Measured properties

## PtSi (congruent)
Measured results
melting point: 1230 °C

## F2O2 (solid)
Measured results
melting point: -164 °C

## KAlSi3O8 (sanidine, congruent, uncertainty 40 K)
Measured results
melting point: 1200 °C

## Fe0.95O
Measured results
melting point: 1380 °C

## Ti2Cd (I4/mmm, MoSi2 type, incongruent, peritectic, uncertain by 50 C)
Measured results
melting point: 850 °C

## W (approximate value)
Measured results
melting point: 3400 °C

## CoSb
Measured results
melting point: 1240 °C

## Te (spiral)
Measured results
melting point: 452 °C

## NbC (face-centred cubic)
Measured results
melting point: 3510 °C

## Ag2MoO4
Measured results
melting point: 576 °C

## Be(NO3)2(H2O)4
Measured results
melting point: 61 °C

## (NPF2)5 (cyclic pentamer)
Measured results
melting point: -50 °C